Laboratory data

Ta (Im-3m, bcc) | experimental | cohesive energy 781.26 kJ/mol
Y (standard enthalpy of atomisation) | experimental | cohesive energy 421.3 kJ/mol
Pa (sublimation enthalpy to monatomic gas at 298 K, 298 K) | experimental | cohesive energy 607 kJ/mol
Tc (atomization enthalpy at 0 K, 0 K) | experimental | cohesive energy 688 kJ/mol
Nb (standard enthalpy of atomisation from the element's standard state, not 0 K energy) | experimental | cohesive energy 723 kJ/mol
Tl (enthalpy of atomization at room temperature, 298 K) | experimental | cohesive energy 182 kJ/mol
TiB2 (P6/mmm) | experimental | cohesive energy 1860 kJ/mol
Ca (atomisation enthalpy at 25 C, 298 K) | experimental | cohesive energy 177.8 kJ/mol
In (enthalpy of formation of monatomic gas at 298 K, 298 K) | experimental | cohesive energy 238.1 kJ/mol
Rh (standard enthalpy of atomisation at 298 K, 298 K) | experimental | cohesive energy 556 kJ/mol
Ba (standard enthalpy of atomisation) | experimental | cohesive energy 176 kJ/mol
Na (enthalpy of atomisation) | experimental | cohesive energy 107.32 kJ/mol
Li (atomisation enthalpy at 298 K, from standard state, 298 K) | experimental | cohesive energy 161.5 kJ/mol
Al (heat of atomization at 298 K, 298 K) | experimental | cohesive energy 324 kJ/mol
S (enthalpy of atomization at 298 K, from standard state, 298 K) | experimental | cohesive energy 276.98 kJ/mol
Co (sublimation enthalpy at 298 K, 298 K) | experimental | cohesive energy 426.7 kJ/mol
Ca (enthalpy of atomization at 298.15 K, 298.15 K) | experimental | cohesive energy 178.2 kJ/mol
Fe (enthalpy of atomization at constant pressure, rounded to 2 significant figures) | experimental | cohesive energy 420 kJ/mol
Rb (Im-3m, bcc, standard enthalpy of atomisation, 298 K) | experimental | cohesive energy 80.9 kJ/mol
Er (atomisation enthalpy at 298.15 K, 298 K) | experimental | cohesive energy 317.1 kJ/mol
P (P4 (white), atomisation enthalpy) | experimental | cohesive energy 314.64 kJ/mol
Am (enthalpy of sublimation) | experimental | cohesive energy 276 kJ/mol
Y (atomisation enthalpy at 298 K, 298 K) | experimental | cohesive energy 423 kJ/mol
In (heat of sublimation at 0 K, 0 K) | experimental | cohesive energy 238 kJ/mol
Cd (distorted hcp, atomisation enthalpy at 298 K, 298 K) | experimental | cohesive energy 111.9 kJ/mol
Na (0 K) | experimental | cohesive energy 107.8 kJ/mol
CaSO4 (enthalpy of atomisation at 298 K, 298.15 K) | experimental | cohesive energy 2887.8 kJ/mol
Li (atomisation enthalpy from standard state) | experimental | cohesive energy 161.5 kJ/mol
Ba (sublimation enthalpy at 298 K, 298 K) | experimental | cohesive energy 180 kJ/mol
H2O (P63/mmc, ice, enthalpy of atomisation from thermochemical data, 270 K) | experimental | cohesive energy 977.22 kJ/mol
Y (atomization enthalpy at 298 K, 298 K) | experimental | cohesive energy 424.7 kJ/mol
Al (atomisation enthalpy at 298 K, from the element's standard state, 298 K) | experimental | cohesive energy 329.7 kJ/mol